- Tl2Ba2CaCu2O8 (2212, as-synthesized under oxygen pressure, approximate): superconducting temperature (measured) 97 K
- Nb0.05Mo0.20Re0.30Ru0.35Rh0.10 (P63/mmc, hcp, nominal composition): superconducting temperature (measured) 5.5 K
- La1.86Sr0.14CuO4 (ceramic): superconducting temperature (measured) 38 K
- ScMo6S8 (Chevrel, PbMo6S8 type): superconducting temperature (measured) 3.6 K
- B4Rh4Tm (B4CeCo4 type): superconducting temperature (measured) 9.8 K
- K2Mo15Se19 (R-3c): superconducting temperature (measured) 2.5 K
- CaMo6S8 (Chevrel phase): superconducting temperature (measured) 8 K
- Nb: superconducting temperature (measured) 9.2 K
- LaO0.5F0.5BiS2: superconducting temperature (measured) 11 K
- Ba2Ca2.5Cu3.5O8 (I4/mmm, polycrystal, high-pressure synthesized, before humid air exposure, oxygen content nominal): superconducting temperature (measured) 126 K
- CaC6 (highest reported value): superconducting temperature (measured) 12 K
- YBa2Cu3O6.95: superconducting temperature (measured) 90 K
- Nb3Al (Pm-3n, film, A15, as-deposited, evaporated): superconducting temperature (measured) 16 K
- ZrIr2: superconducting temperature (measured) 4.1 K
- MgB2 (polycrystal, precursor powder ball-milled 80 h, low-purity boron, minor MgO and strained lattice): superconducting temperature (measured) 34 K
- B12Zr: superconducting temperature (measured) 5.8 K
- V3Si (film, highest value for films): superconducting temperature (measured) 17 K
- GdMo6S8: superconducting temperature (measured) 1.1 K
- NbN: superconducting temperature (measured) 17 K
- Ba2YCu4O8 (Cmmm, film, approximate): superconducting temperature (measured) 80 K
- SN (polymeric (SN)x, approximate, ambient pressure): superconducting temperature (measured) 0.3 K
- YBa2Cu3O6.45: superconducting temperature (measured) 37 K
- La2.4Y0.6S4 (I-43d, Th3P4 type): superconducting temperature (measured) 4.8 K
- La4As3 (I-43d, anti-Th3P4 type): superconducting temperature (measured) 0.65 K
- ThSi2 (α, Cc): superconducting temperature (measured) 3.2 K
- Er1.2Mo6S8 (upper end (onset) of transition range, zero pressure): superconducting temperature (measured) 1.7 K
- Ba(Fe0.92Co0.08)2As2: superconducting temperature (measured) 22 K
- Pr2Ba4Cu7O14.44 (polycrystal, zero resistance, vacuum-reduced and furnace cooled): superconducting temperature (measured) 15 K
- La1.85Sr0.15Cu0.99Zn0.01O4 (onset, oxygen content 4-y): superconducting temperature (measured) 29 K
- CoSi2 (film, surface layer grown by MBE): superconducting temperature (measured) 1.2 K
- B4Ru4Sc (I41/acd, tI72 (B4LuRu4 type)): superconducting temperature (measured) 7.2 K
- Cu1.8Mo6S8 (Chevrel, sulphur content 8-y): superconducting temperature (measured) 11 K